Values from experiment

composition, source, band gap [eV]
"AlP (zincblende, indirect, 300 K)", lab-measured, 2.41
"GaP (indirect, approximate)", lab-measured, 2.24